Reported measurements

Al2O3 (ceramic, 99% Al2O3 ceramic, about 3.79 g/cm3) | measured | linear thermal expansion coefficient 7.7 10⁻⁶/K
GaN (high-pressure grown, 294 K) | measured | linear thermal expansion coefficient 3.1 10⁻⁶/K
InAs (100 K) | measured | linear thermal expansion coefficient 2 10⁻⁶/K
Lu2O3 (approximate, one value for several rare-earth oxides, 298 to 933 K) | measured | linear thermal expansion coefficient 8.1 10⁻⁶/K
Sc (1200 K) | measured | linear thermal expansion coefficient 14 10⁻⁶/K
C (Fd-3m, diamond, 400 K) | measured | linear thermal expansion coefficient 1.8 10⁻⁶/K
ScAlMgO4 (hexagonal, in the basal plane) | measured | linear thermal expansion coefficient 6.2 10⁻⁶/K
GdScO3 (orthorhombic perovskite) | measured | linear thermal expansion coefficient 11 10⁻⁶/K
ZnS | measured | linear thermal expansion coefficient 7 10⁻⁶/K
GaAs (semi-insulating, 298 to 573 K) | measured | linear thermal expansion coefficient 5.7 10⁻⁶/K
Al (Fm-3m, fcc, 73 to 293 K) | measured | linear thermal expansion coefficient 18 10⁻⁶/K
Mo (mean coefficient, 278 K) | measured | linear thermal expansion coefficient 5 10⁻⁶/K
Mg0.26Fe1.74SiO4 (olivine, natural sample, along b, 293 to 873 K) | measured | linear thermal expansion coefficient 10 10⁻⁶/K
SiC (ceramic, sintered, typical value) | measured | linear thermal expansion coefficient 4.2 10⁻⁶/K
Al2O3 (α, long fibre, about 10 um diameter) | measured | linear thermal expansion coefficient 8 10⁻⁶/K
CaTiO3 (300 K) | measured | linear thermal expansion coefficient 10 10⁻⁶/K
SiO2 (amorphous, commercial fused silica, 99.5% SiO2) | measured | linear thermal expansion coefficient 0.54 10⁻⁶/K
Zn (hexagonal, along c, 298 K) | measured | linear thermal expansion coefficient 62 10⁻⁶/K
In (along c) | measured | linear thermal expansion coefficient -7.7 10⁻⁶/K
MgSiO3 (Pbcn, protoenstatite, 573 to 973 K) | measured | linear thermal expansion coefficient 9.8 10⁻⁶/K
SiC (ceramic, pressureless sintered, 273 to 1773 K) | measured | linear thermal expansion coefficient 4.9 10⁻⁶/K
KGd(WO4)2 (monoclinic, along [010], 373 K) | measured | linear thermal expansion coefficient 3.6 10⁻⁶/K
Mg (293 to 673 K) | measured | linear thermal expansion coefficient 29 10⁻⁶/K
NbB2 (hexagonal) | measured | linear thermal expansion coefficient 8.6 10⁻⁶/K
NH4H2AsO4 (along c, 223 to 323 K) | measured | linear thermal expansion coefficient 5.8 10⁻⁶/K
Ge | measured | linear thermal expansion coefficient 6.1 10⁻⁶/K
SiO2 (γ-tridymite, low-temperature orthorhombic form, 273 to 373 K) | measured | linear thermal expansion coefficient 21 10⁻⁶/K
Si (150 K) | measured | linear thermal expansion coefficient 0.49 10⁻⁶/K
Os (hcp, 273 to 373 K) | measured | linear thermal expansion coefficient 4.6 10⁻⁶/K
Ag (Fm-3m, fcc (A1)) | measured | linear thermal expansion coefficient 19 10⁻⁶/K
Al2O3 (ceramic, α, 298 to 1273 K) | measured | linear thermal expansion coefficient 8.5 10⁻⁶/K
Be (10 K) | measured | linear thermal expansion coefficient 0.0023 10⁻⁶/K